Measured properties

formula, source, unit cell
"Co (powder, α, in reaction product mixture, 350 C synthesis)", lab-measured, "a = 2.51 Å, c = 4.05 Å"
"PdF2 (cubic, distorted fluorite type, 293 K)", lab-measured, a = 5.32 Å